Reported measurements

compound	bulk plasmon energy (measured) [eV]
Si (peak of loss function from dielectric function)	16.7